Values from experiment

LuF3 was studied experimentally, and its density equals 8.3 g/cm³.